Laboratory data

Experiment gives Mo (approximate, at unspecified elevated temperature) a thermal conductivity of 91.7 W/(m K).
Experiment gives CaSO4 (anhydrite) a thermal conductivity of 5.1 W/(m K).
Experiment gives Nd2Zr2O7 (673 K) a thermal conductivity of 1.4 W/(m K).
Experiments find that Sn (in the basal plane, 300 K) has a thermal conductivity of 74 W/(m K).
Experiments find that TiB2 (373 K) has a thermal conductivity of 92 W/(m K).
Experiment gives Al2O3 (ceramic, commercial substrate, density 3.8 g/cm3, 298 K) a thermal conductivity of 20 W/(m K).
Experiment gives (LaS)1.20CrS2 (polycrystal, lattice part, out-of-plane direction of sintered sample, along c, 950 K) a thermal conductivity of 0.84 W/(m K).
Experiment gives Nb (bcc, 300 K) a thermal conductivity of 53 W/(m K).
Experiments find that BeO (ceramic, purity above 99%, 99% dense, 298 K) has a thermal conductivity of 250 W/(m K).
Experiments find that Cd3As2 (2e+18 carriers per cm³, undoped, 150 K) has a thermal conductivity of 2.7 W/(m K).
Experiments find that Ga2O3 (β, along [100]) has a thermal conductivity of 13 W/(m K).
Experiments find that Sb2Te3 (film, out-of-plane, magnetron sputtered film, 298 K) has a thermal conductivity of 1 W/(m K).
Experiments find that C (monolayer, graphene, suspended monolayer, approximate, in the basal plane, 298 K) has a thermal conductivity of 4000 W/(m K).
Experiment gives Al2O3 (1523 K) a thermal conductivity of 5.44 W/(m K).
Experiment gives VC0.90 (293 K) a thermal conductivity of 9.79 W/(m K).
Experiments find that SiC (1773 K) has a thermal conductivity of 26.3 W/(m K).
Experiments find that Zn (373 K) has a thermal conductivity of 105 W/(m K).
Experiment gives W (200 K) a thermal conductivity of 186 W/(m K).
Experiments find that Ni (at 0 or 20 C) has a thermal conductivity of 83.7 W/(m K).
Experiments find that SiC (ceramic, α, sintered, 673 K) has a thermal conductivity of 77.5 W/(m K).
Experiment gives BeO (ceramic, 99.5% pure, 298 K) a thermal conductivity of 230 W/(m K).
Experiments find that Be (373 K) has a thermal conductivity of 142 W/(m K).
Experiments find that Al2SiO4F2 (topaz, along c, 358 K) has a thermal conductivity of 15.6 W/(m K).
Experiments find that MgO (polycrystal, 309 K) has a thermal conductivity of 43.51 W/(m K).